[lab-measured] Rb2Cu3Cl5 (for Cu, 298 K): activation energy of ionic conduction = 11.3 kcal/mol
[lab-measured] Zr(HPO4)2 (polycrystal, α, anhydrous pressed compact, internal (bulk) transport, from log σT, for H, 293 to 463 K): activation energy of ionic conduction = 15 kcal/mol
[lab-measured] Zr0.85Ca0.15O1.85 (for O, 1083 to 1698 K): activation energy of ionic conduction = 30 kcal/mol
[lab-measured] Zr0.9Yb0.2O2.1 (ceramic, 10 mol% Yb2O3, in O2, for O, 923 to 1093 K): activation energy of ionic conduction = 23 kcal/mol
[lab-measured] Zr0.92Yb0.16O2.08 (ceramic, for O, 1073 to 1573 K): activation energy of ionic conduction = 17 kcal/mol
[lab-measured] Zr(NaPO4)2 (γ, interlayer spacing 10.7 A, for Na): activation energy of ionic conduction = 14.7 kcal/mol
[lab-measured] LiAl11O17 (P63/mmc, β-alumina, for Li, 173 to 453 K): activation energy of ionic conduction = 4.3 kcal/mol
[lab-measured] KAg4I4CN (for Ag): activation energy of ionic conduction = 1.94 kcal/mol
[lab-measured] H2O (ice, pure ice, bulk, surface conduction eliminated, for H): activation energy of ionic conduction = 8 kcal/mol
[lab-measured] H2O (ice, bulk conductivity of pure ice, near -10 C, for H): activation energy of ionic conduction = 8.5 kcal/mol
[lab-measured] AgAl11O17 (P63/mmc, β-alumina, for Ag, 298 to 1073 K): activation energy of ionic conduction = 3.94 kcal/mol
[lab-measured] CsTa2O5F (ceramic, pyrochlore-related, for Cs, 573 to 973 K): activation energy of ionic conduction = 16 kcal/mol
[lab-measured] CsNbWO6 (ceramic, pyrochlore-related, for Cs, 573 to 973 K): activation energy of ionic conduction = 13 kcal/mol
[lab-measured] RbAg4I5 (α, approximate, above the α transition, for Ag): activation energy of ionic conduction = 3 kcal/mol
[lab-measured] H2O (ice, for H): activation energy of ionic conduction = 11 kcal/mol
[lab-measured] TlAl11O17 (P63/mmc, beta alumina, for Tl, 253 to 1073 K): activation energy of ionic conduction = 8.05 kcal/mol